Measured properties

In the laboratory, SiO2 (quartz, constant stress, along c) shows a static permittivity of 5.

According to lab measurements, HfO2 (amorphous, film, ALD at 120 C, 27.3 nm, before annealing) has a static permittivity of 12.1.

In the laboratory, SiO2 (amorphous, film, plasma-enhanced CVD, 298 K) shows a static permittivity of 4.1.

In the laboratory, InSe (in the basal plane, 298 K) shows a static permittivity of 9.7.

In the laboratory, SiO2 (quartz, Z-cut, at 100 GHz) shows a static permittivity of 4.4.

According to lab measurements, CaCO3 (average value, 293 K) has a static permittivity of 8.2.

In the laboratory, Si (microwave substrate) shows a static permittivity of 11.9.

According to lab measurements, Ba3MgTa2O9 (ceramic, microwave frequency) has a static permittivity of 24.

In the laboratory, KH2PO4 (unclamped, along c) shows a static permittivity of 22.2.

According to lab measurements, Mg2TiO4 (Fd-3m, ceramic, inverse spinel, microwave frequency) has a static permittivity of 13.

According to lab measurements, GaTe (monoclinic, in the basal plane) has a static permittivity of 9.66.

In the laboratory, Ge3N4 (amorphous, film, vapor deposited, average over growth temperatures) shows a static permittivity of 8.